Experimental results

compound & method & density [g/cm³] \\
\hline
Pb4SCl6 (orthorhombic, directly measured density) & experiment & 6.1 \\